Experimental results

Ba3Mn6Se(GeSe4)4(H2O)19 (triclinic, 203 K) | measured | unit cell a = 12.18 Å, b = 15.09 Å, c = 15.87 Å
Bi2Sr2Nb2MnO12 (oxygen-deficient, O12-delta) | measured | unit cell a = 5.52 Å, b = 5.53 Å, c = 33 Å